Laboratory data

[lab-measured] Nb0.98U0.02 (interdiffusion, for Nb-U, 1773 to 1923 K): activation energy of diffusion = 149 kcal/mol
[lab-measured] Ca0.8Na0.2Al1.8Si2.2O8 (plagioclase, coupled NaSi-CaAl interdiffusion, approximate composition An80, for NaSi-CaAl): activation energy of diffusion = 123 kcal/mol
[lab-measured] Al2O3 (polycrystal, self-diffusion, for O, 1673 to 2073 K): activation energy of diffusion = 110 kcal/mol
[lab-measured] PbS (Ag-doped, p-type, for Ni, 473 to 773 K): activation energy of diffusion = 22 kcal/mol
[lab-measured] Zr(KPO4)2(H2O)3 (powder, self-diffusion, particles treated as spheres, for K): activation energy of diffusion = 19 kcal/mol
[lab-measured] Mo (supersaturated solid solution, for N, 1773 to 2273 K): activation energy of diffusion = 28 kcal/mol
[lab-measured] HfC (for C, 2573 to 3273 K): activation energy of diffusion = 102 kcal/mol
[lab-measured] Nb (for O): activation energy of diffusion = 28 kcal/mol
[lab-measured] CoGa (polycrystal, for Co): activation energy of diffusion = 71 kcal/mol
[lab-measured] Au (for Au): activation energy of diffusion = 42 kcal/mol
[lab-measured] Ni (for H, 653 to 1259 K): activation energy of diffusion = 8.6 kcal/mol
[lab-measured] Fe (with 0.012% Sn, for Fe, 1323 to 1623 K): activation energy of diffusion = 66 kcal/mol
[lab-measured] Se (for S, along c, 333 to 363 K): activation energy of diffusion = 14 kcal/mol
[lab-measured] Ni0.703Cr0.297 (for Ni, 1313 to 1548 K): activation energy of diffusion = 70 kcal/mol
[lab-measured] Fe (Fm-3m, polycrystal, γ, for Ni, 1425 to 1673 K): activation energy of diffusion = 78 kcal/mol
[lab-measured] Al (polycrystal, for Ag, 673 to 903 K): activation energy of diffusion = 29 kcal/mol
[lab-measured] Ni0.752Cr0.217Ti0.031 (for Cr, 1173 to 1573 K): activation energy of diffusion = 60 kcal/mol
[lab-measured] Ni0.7994Cr0.199Mn0.0016 (for Cr, 1373 to 1543 K): activation energy of diffusion = 68 kcal/mol
[lab-measured] AgZn (Im-3m, β, A2 bcc, for Zn, 623 to 873 K): activation energy of diffusion = 27 kcal/mol
[lab-measured] Ti (polycrystal, beta, for Ag, 1213 to 1843 K): activation energy of diffusion = 43 kcal/mol
[lab-measured] ZnO (in oxygen, for Zn, 1073 to 1673 K): activation energy of diffusion = 73 kcal/mol
[lab-measured] Ti (Im-3m, β, for Cr, 1173 to 1523 K): activation energy of diffusion = 35 kcal/mol
[lab-measured] SiO2 (amorphous, vitreous silica, Infrasil fused quartz, for Na, 523 to 846 K): activation energy of diffusion = 26 kcal/mol
[lab-measured] Nb (for N, 1073 to 1873 K): activation energy of diffusion = 39 kcal/mol
[lab-measured] Cu0.8Zn0.2 (for Zn, 1073 to 1173 K): activation energy of diffusion = 38 kcal/mol
[lab-measured] SiO2 (quartz, for Na, along c, 573 to 773 K): activation energy of diffusion = 24 kcal/mol
[lab-measured] H2 (solid, for H2): activation energy of diffusion = 0.38 kcal/mol
[lab-measured] Mo0.162Nb0.838 (intrinsic diffusion coefficient, for Mo): activation energy of diffusion = 135 kcal/mol
[lab-measured] Li (Im-3m, bcc, for Zn, 330 to 446 K): activation energy of diffusion = 13 kcal/mol
[lab-measured] Ag (infinite dilution, for Au): activation energy of diffusion = 46 kcal/mol
[lab-measured] Zn (for Cu, in the basal plane, 611 to 688 K): activation energy of diffusion = 30 kcal/mol
[lab-measured] Ni0.9916Cr0.0084 (for C, 873 to 1173 K): activation energy of diffusion = 34 kcal/mol